## Ti (polycrystal, untreated base metal; same after laser melting in argon)
Experimental results
Vickers hardness: 200 kgf/mm²

## WC (load 0.05 kgf)
Experimental results
Vickers hardness: 2080 kgf/mm²

## Pt (annealed)
Experimental results
Vickers hardness: 37 kgf/mm²

## Mo0.9751Ir0.0249 (186 K)
Experimental results
Vickers hardness: 472 kgf/mm²

## B4C
Experimental results
Vickers hardness: 5000 kgf/mm²

## V3N
Experimental results
Vickers hardness: 1900 kgf/mm²

## Ag (polycrystal, very pure, hydrogen annealed at 650 °C)
Experimental results
Vickers hardness: 25 kgf/mm²

## Fe0.75Al0.2Si0.05 (Fm-3m, D03, annealed 100 h at 750 K)
Experimental results
Vickers hardness: 426 kgf/mm²

## Ir0.2Pt0.8 (annealed, nominal composition)
Experimental results
Vickers hardness: 200 kgf/mm²

## V
Experimental results
Vickers hardness: 140 kgf/mm²

## Pd (fcc, 298 K)
Experimental results
Vickers hardness: 50 kgf/mm²

## MoC
Experimental results
Vickers hardness: 1480 kgf/mm²

## Pt0.678Rh0.322 (annealed, composition converted from wt%, 273.15 K)
Experimental results
Vickers hardness: 120 kgf/mm²

## Cu (annealed)
Experimental results
Vickers hardness: 35 kgf/mm²

## Y2O3 (ceramic, hot pressed, 96.2% dense, 1000 g load, 298 K)
Experimental results
Vickers hardness: 640.1 kgf/mm²

## TiC (microhardness, HV 0.05 load)
Experimental results
Vickers hardness: 3000 kgf/mm²

## Ni30Cu20Al50 (polycrystal, β, melt-spun ribbon, 50 g load, 298 K)
Experimental results
Vickers hardness: 465 kgf/mm²

## Mo0.25V0.25Ti1.5Zr0.5Nb0.5 (bcc)
Experimental results
Vickers hardness: 346.6 kgf/mm²

## NbC
Experimental results
Vickers hardness: 1764 kgf/mm²

## Mo2C (hexagonal)
Experimental results
Vickers hardness: 1950 kgf/mm²

## Mg2SiO4 (Pnma, forsterite)
Experimental results
Vickers hardness: 820 kgf/mm²

## Ta (polycrystal, HV 10, as sintered from hydride powder 2000 °C 10 h, not worked)
Experimental results
Vickers hardness: 90.5 kgf/mm²

## Al2Cu (HV10 load)
Experimental results
Vickers hardness: 600 kgf/mm²

## Ni
Experimental results
Vickers hardness: 96 kgf/mm²

## Rh0.65Cu0.35 (microhardness, HV0.02, Rh removed from surface)
Experimental results
Vickers hardness: 554 kgf/mm²

## PbHgCu3BiSe5 (petrovicite, 25 g load)
Experimental results
Vickers hardness: 102 kgf/mm²

## Mo0.9889Os0.0111 (411 K)
Experimental results
Vickers hardness: 149 kgf/mm²

## WC (hexagonal)
Experimental results
Vickers hardness: 1780 kgf/mm²

## Be (P63/mmc, hcp)
Experimental results
Vickers hardness: 109 kgf/mm²

## Ni78Al10Si12 (Pm-3m, polycrystal, L12 (γ'), rapidly quenched from melt, as-quenched)
Experimental results
Vickers hardness: 445 kgf/mm²

## NiAl (film, mechanofused powder, vacuum plasma sprayed deposit, annealed 12 h at 1100 C, near-stoichiometric)
Experimental results
Vickers hardness: 329 kgf/mm²

## Ti (polycrystal, high-purity iodide titanium, remelted, worked and annealed)
Experimental results
Vickers hardness: 83.4 kgf/mm²